By experiment, one obtains for Mn4N (298 K) a formation enthalpy of -128.7 kJ/mol.
By experiment, one obtains for Pb(OH)2 (298 K) a formation enthalpy of -515.9 kJ/mol.